Reported measurements

composition & method & Knoop hardness [kgf/mm²] \\
\hline
ZrO2 (HK 0.1) & experiment & 1500 \\
CdS (polycrystal, chemical vapour deposited) & experiment & 120 \\
NaAlSi3O8 (albite, 25 g load) & experiment & 490 \\
ZnS (polycrystal, hot-pressed) & experiment & 354 \\
MoS2 ((001) face, hexagonal, on basal plane) & experiment & 60 \\
Ge (Fd-3m, diamond, 298 K) & experiment & 800 \\
LiYF4 (I41/a) & experiment & 300 \\
ZnSe (polycrystal, chemical vapour deposited) & experiment & 100 \\